By experiment, one obtains for Hf (from data near half the Debye temperature, calorimetric) a Debye temperature of 195 K.

Measurements on Pd (low-temperature limit where available, calorimetric) yield a Debye temperature of 280 K.

By experiment, one obtains for Cd (fit of Debye model to heat capacity, calorimetric) a Debye temperature of 168 K.

By experiment, one obtains for Pd (approximate, calorimetric, 1.2 to 4.2 K) a Debye temperature of 275 K.